Experimental results

compound & method & static permittivity \\
\hline
AlN (ceramic, 170 W/m/K grade substrate) & experiment & 9 \\
ZnS (F-43m, zincblende) & experiment & 8.9 \\
Y3Ga5O12 (Ia-3d, garnet) & experiment & 13 \\
Pb(Mg0.25Nb0.5Ti0.25)O3 (free (constant stress), along poling direction) & experiment & 2560 \\
ZnO (Z-cut, clamped, along c) & experiment & 8.8 \\
Ca5Ta2Ti0.6Hf0.4O12 (ceramic, at microwave frequencies) & experiment & 34 \\
Bi0.5Pb0.5Dy0.025Fe0.475Ti0.5O3 (ceramic, tetragonal perovskite, at 100 kHz, 298 K) & experiment & 136 \\
SrSO4 (celestite, at 400 MHz; brachy axis, along a) & experiment & 7.7 \\
SrHo0.5Ta0.5O3 (ceramic, microwave frequency) & experiment & 28 \\
BeO (ceramic, 99.5% BeO ceramic) & experiment & 6.8 \\
ZnO (film, anodic oxide on Zn, n-type) & experiment & 8.5 \\
GaN (P63mc, wurtzite, along c) & experiment & 10 \\
TeO2 (paratellurite, constant strain, in the basal plane) & experiment & 23 \\
Ba3.28125Pb0.46875Nd9.5Ti18O54 (ceramic, at microwave frequency) & experiment & 72 \\
BeO (ceramic, at 1 MHz, substrate ceramic) & experiment & 7 \\
Ca0.1Li0.25Nd0.3833Dy0.1333TiO3 (ceramic, microwave frequency) & experiment & 71 \\
La0.7333Ti0.8Al0.2O3 (ceramic, at microwave frequency) & experiment & 54 \\
Ca5Nb4O15 (ceramic, at 6.48 GHz) & experiment & 32 \\
GaP (F-43m, zincblende, clamped, 298 K) & experiment & 11 \\
PbCO3 (cerussite, at 75 cm wavelength (400 MHz), along c) & experiment & 19 \\
NH4H2PO4 (constant stress (unclamped), along c) & experiment & 15 \\
NiFe2O4 (Fd-3m, spinel, microwave ferrite material) & experiment & 8.9 \\
CdS (wurtzite, clamped, in the basal plane) & experiment & 8 \\
LiNbO3 (unclamped, congruent, doped 1.5 mol% ZrO2, along c, 298 K) & experiment & 33 \\
Nd2S3 (at 1 kHz) & experiment & 16 \\
MgAl2O4 (ceramic, spinel) & experiment & 7.5 \\
Mg2SiO4 (forsterite, 298 K) & experiment & 6.2 \\
BaHf0.5Ti0.5O3 (film, at 100 kHz, polycrystalline film after rapid thermal anneal at 700 °C) & experiment & 90 \\
Ba0.75Bi8.32Ti7O27 (BiT-BBTi superlattice-structured (m=3 and m=4) layered perovskite, at 1 MHz, approximate, along a, 298 K) & experiment & 1000 \\
Ba0.96Pb0.04TiO3 (ceramic) & experiment & 1100 \\
C (Fd-3m, diamond, 500 Hz to 3 kHz, 293 K) & experiment & 5.7 \\
Mg4Ta2O9 (ceramic, sintered at 1200 C) & experiment & 14 \\